{"formula": "Zn0.95Mg0.05TiO3 (ceramic, at microwave frequencies, sintered at 900 C)", "source": "measured", "static permittivity": 21}